Measured properties

## RbI (Fm-3m, rock salt)
Lab-measured results
elastic constant C44: 2.81 GPa

## Mg (hexagonal)
Lab-measured results
elastic constant C44: 16.8 GPa

## InAs (adiabatic, 298 K)
Lab-measured results
elastic constant C44: 39.6 GPa

## Fe (Im-3m, bcc, paramagnetic, above Curie point, 1173 K)
Lab-measured results
elastic constant C44: 99 GPa

## MgO (800 K)
Lab-measured results
elastic constant C44: 149.7 GPa

## Pd (fcc)
Lab-measured results
elastic constant C44: 71.2 GPa

## CsI (adiabatic, 298 K)
Lab-measured results
elastic constant C44: 6.2 GPa

## Nb (Im-3m, bcc)
Lab-measured results
elastic constant C44: 30.97 GPa

## Fe (100 K)
Lab-measured results
elastic constant C44: 121.25 GPa

## SiO2 (stishovite, 298 K)
Lab-measured results
elastic constant C44: 252 GPa

## Au
Lab-measured results
elastic constant C44: 45.44 GPa

## Fe2O3 (R-3c, hematite, 298 K)
Lab-measured results
elastic constant C44: 85.69 GPa